compound	defect level above the valence band (measured) [eV]
Si (donor, for V-Au pair)	0.42